Values from experiment

formula	density (lab-measured) [g/cm³]
Bi12GeO20 (I23, theoretical (X-ray) density)	9.222
K2SnS3(H2O)2 (orthorhombic, calculated from lattice parameters)	2.059
Mg3(PO4)2(H2O)8 (C2/c, bobierrite)	2.195
CoSe (P63/mmc, B8)	7.647